Researchers measured GaSb (F-43m, zinc blende) and found that its hole mobility is 680 cm²/(V s).
Researchers measured InAs0.05Sb0.95 (p-type below 110 K, trap states present, Hall, 15 K) and found that its hole mobility is 175 cm²/(V s).
Researchers measured ZnTe (film, 1.5e+17 carriers per cm³, zincblende, polycrystalline, 1 at.% Cu, annealed 300 C, Hall, 298 K) and found that its hole mobility is 6.7 cm²/(V s).
Researchers measured AlAs (F-43m, zincblende) and found that its hole mobility is 100 cm²/(V s).
When C (Fd-3m, film, diamond, high-quality CVD film) is measured, the hole mobility is 480 cm²/(V s).
Researchers measured ZnO (film, 6e+17 carriers per cm³, p-type, Sb-doped, MBE film on Si(100), Hall, 298 K) and found that its hole mobility is 25.9 cm²/(V s).
When Mg2Sn (lightly doped, 300 K) is measured, the hole mobility is 150 cm²/(V s).
When Ga0.84Mn0.16As (no compensating donors) is measured, the hole mobility is 0.5 cm²/(V s).
When CuI (p-type) is measured, the hole mobility is 26 cm²/(V s).
Researchers measured AlN (P63mc, wurtzite, highest value) and found that its hole mobility is 14 cm²/(V s).
Researchers measured Cs3Sb (cubic) and found that its hole mobility is 10 cm²/(V s).
Researchers measured Ge (n-type, electron density 7e12 per cm3, 300 K) and found that its hole mobility is 2000 cm²/(V s).
When Si (film, 4e+16 carriers per cm³, p-type, Ga-doped, LPE from In at 920 C) is measured, the hole mobility is 207 cm²/(V s).
Researchers measured SnS (orthorhombic, in the basal plane) and found that its hole mobility is 90 cm²/(V s).
Researchers measured RhSb3 (3.5e+18 carriers per cm³, skutterudite, 298 K) and found that its hole mobility is 8000 cm²/(V s).
Researchers measured Ag2SnSe3 (1e+18 carriers per cm³, 300 K) and found that its hole mobility is 910 cm²/(V s).